Experimental results

| compound | resistivity [μΩ cm], lab-measured |
|---|---|
| Mg (291 K) | 4.81 |
| W (1773 K) | 50 |
| U3Si (293 K) | 55 |
| Ag0.899Pd0.101 (solid solution) | 5.98 |
| Cu0.6261Pd0.3739 (400 K) | 28.64 |
| Rb (273.15 K) | 11.28 |
| SN (polymeric (SN)x, dc conductivity along chains, lowered by chain imperfections, along b, 77 K) | 15.385 |
| Li0.514Cd0.486 (printed value is electrical conductivity, 573 K) | 22.4 |
| Cu (conductivity, electrical conductor grade, 293 K) | 1.72 |
| Cu (pure, 673 K) | 4.1 |
| Pt (residual resistivity subtracted, 200 K) | 6.8 |
| Zr0.70Mo0.30 (amorphous, film) | 150 |
| C (graphite, presumably in-plane) | 40 |
| Pt0.9365Ni0.0635 (polycrystal, annealed) | 15 |
| (NbSe4)10I3 (P4/mcc, tetragonal, along needle (chain) axis, above Peierls transition at 285 K, along c, 298 K) | 15000 |
| Ga (orthorhombic, along c, 293 K) | 54.3 |